Researchers measured InS (orthorhombic) and found that its unit cell is a = 4.442 Å, b = 10.642 Å, c = 3.94 Å.